Measured properties

By experiment, one obtains for Dy2CrSbO7 a Curie temperature of 16 K.
Measurements on EuFe4P12 (Im-3, filled skutterudite) yield a Curie temperature of 99 K.
By experiment, one obtains for Cr0.95V0.05O2 a Curie temperature of 381.5 K.
Measurements on MnSb (quenched) yield a Curie temperature of 565 K.
By experiment, one obtains for Ni49.2Mn29.6Ga21.2 a Curie temperature of 376 K.
By experiment, one obtains for La0.72Ca0.28MnO3 (Pnma, polycrystal, solid-state reaction sample, nominal x=1/3, analysed x=0.28) a Curie temperature of 215 K.
By experiment, one obtains for Fe3P a Curie temperature of 716 K.
Measurements on La0.67Sr0.33Mn0.95Sn0.05O3 (film, on SrTiO3 (100), 500 Oe) yield a Curie temperature of 276 K.
Measurements on Fe7Se8 yield a Curie temperature of 448 K.
By experiment, one obtains for Tb (to basal plane ferromagnet) a Curie temperature of 220 K.
By experiment, one obtains for FePd (P4/mmm, CuAu type, atomically ordered) a Curie temperature of 750 K.
By experiment, one obtains for Gd0.4Dy0.6Ni5 a Curie temperature of 31.5 K.